Experimental results

| formula | formation enthalpy [kcal/mol], measured |
|---|---|
| K2Si2O5 (298 K) | -575 |
| As2O3 (claudetite) | -157 |